## Ba8Cu4Ga4Si38 (type-I clathrate, resistivity)
Experimental results
Debye temperature: 300 K

## Re (fit at T near theta/2, calorimetric)
Experimental results
Debye temperature: 300 K